Values from experiment

Experiment gives In2O3 (film, sprayed, undoped or lightly Eu-doped) an optical gap of 4.1 eV.